Researchers measured NaH2PO4(H2O) and found that its refractive index is 1.456.

Researchers measured CaZnF4 (at 589 nm, in the basal plane) and found that its refractive index is 1.465.

When Ta2O5 (amorphous, film, at 514.5 nm) is measured, the refractive index is 2.2423.

When Te (at 28000 nm, trigonal, in the basal plane) is measured, the refractive index is 4.716.

When As4S4 (at 671 nm, realgar, greatest principal value) is measured, the refractive index is 2.61.

Researchers measured LiTaO3 (R3c, at 633 nm, congruent composition, in the basal plane) and found that its refractive index is 2.179.

Researchers measured RbAl(SO4)2(H2O)12 (at 589 nm, alum) and found that its refractive index is 1.4566.

When SiO2 (amorphous, at 656.3 nm, fused silica, 293 K) is measured, the refractive index is 1.457.

When Al3BO6 (at 589 nm, greatest principal value) is measured, the refractive index is 1.623.

When ZnS (at 10000 nm, CVD material, 298 K) is measured, the refractive index is 2.2.

Researchers measured LiNbO3 (R3c, at 650 nm, 0.5 wt% MgO added, in the basal plane, 298 K) and found that its refractive index is 2.2862.

When S (at 589 nm, orthorhombic, middle principal value) is measured, the refractive index is 2.037.